composition	unit cell (measured)
LuS (Fm-3m, NaCl type, 298 K)	a = 5.355 Å